{"formula": "Cd (sublimation energy of the metal)", "source": "measured", "cohesive energy [kcal/mol]": 27}
{"formula": "Al", "source": "measured", "cohesive energy [kcal/mol]": 73}
{"formula": "NbB2 (derived from the formation enthalpy)", "source": "measured", "cohesive energy [kcal/mol]": 480.3}
{"formula": "Ni (sublimation enthalpy, second law, 298 K)", "source": "measured", "cohesive energy [kcal/mol]": 102.2}